{"formula": "CdInTe2 (tetragonal (β), theoretical density from lattice parameters)", "source": "experimental", "density [g/cm³]": 5.41}
{"formula": "BN (fcc)", "source": "experimental", "density [g/cm³]": 3.43}
{"formula": "HgS (cinnabar, from specific gravity of mineral)", "source": "experimental", "density [g/cm³]": 8.1}
{"formula": "UO2Cl2", "source": "experimental", "density [g/cm³]": 5.28}
{"formula": "TeO3 (α)", "source": "experimental", "density [g/cm³]": 5.07}
{"formula": "Sb (R-3m, antimony, A7 (arsenic type))", "source": "experimental", "density [g/cm³]": 6.7}
{"formula": "Pb3O4 (minium)", "source": "experimental", "density [g/cm³]": 8.925}
{"formula": "KGaO2 (Pbca)", "source": "experimental", "density [g/cm³]": 3.78}
{"formula": "TlAlF4 (P4/mmm, tetragonal)", "source": "experimental", "density [g/cm³]": 6.09}
{"formula": "Pb (given as specific gravity)", "source": "experimental", "density [g/cm³]": 11.4}
{"formula": "Na2S", "source": "experimental", "density [g/cm³]": 1.9}
{"formula": "Al6Si2O13 (mullite)", "source": "experimental", "density [g/cm³]": 3.17}
{"formula": "PbCuAsS3 (Pmmn, seligmannite, calculated from measured cell)", "source": "experimental", "density [g/cm³]": 5.54}
{"formula": "As (specific gravity relative to water)", "source": "experimental", "density [g/cm³]": 5.73}
{"formula": "KCl (approximate, 290 K)", "source": "experimental", "density [g/cm³]": 1.994}
{"formula": "CsH2AsO4 (tetragonal)", "source": "experimental", "density [g/cm³]": 3.53}
{"formula": "I2 (Cmce, orthorhombic, 78 K)", "source": "experimental", "density [g/cm³]": 5.15}
{"formula": "CuH (298 K)", "source": "experimental", "density [g/cm³]": 6.38}
{"formula": "Pb7O4(SeO4)2(TeO3) (triclinic, calculated from X-ray cell)", "source": "experimental", "density [g/cm³]": 7.759}
{"formula": "Ce0.8Sm0.2O1.9 (theoretical X-ray density)", "source": "experimental", "density [g/cm³]": 7.135}
{"formula": "H2O (ice II, high-pressure phase at atmospheric pressure, 100 K)", "source": "experimental", "density [g/cm³]": 1.18}
{"formula": "Ba2Co2Fe12O22 (Y-type)", "source": "experimental", "density [g/cm³]": 5.4}
{"formula": "PbCuAl2(SO4)2(OH)6 (osarizawaite)", "source": "experimental", "density [g/cm³]": 4.037}
{"formula": "MgAl2O4 (spinel, natural gem, specific gravity)", "source": "experimental", "density [g/cm³]": 3.6}